Values from experiment

Measurements on Cs2Mo6S6 (P63/m, powder, Tl2Mo6Se6 type, shortest of the Mo-chalcogen distances, for Mo-S) yield a bond length of 2.54 Å.